Values from experiment

Task: give the experimental result for Ga2O3 (C2/m, film, 2e+17 carriers per cm³, β, Sn-doped, MOCVD on (010) Ga2O3).
Answer: electron mobility 100 cm²/(V s)

Q: What electron mobility has been measured for Al0.48In0.52As (weak doping limit, 300 K)?
A: 800 cm²/(V s).

Q: What electron mobility has been measured for Se (trigonal)?
A: 1 cm²/(V s).

Q: What electron mobility has been measured for GaP (highest value obtained, drift, 300 K)?
A: 160 cm²/(V s).